The band gap of W2Zr is 0 eV, as it is metallic. Tungsten semicarbide (W2C) is a metal, with no band gap.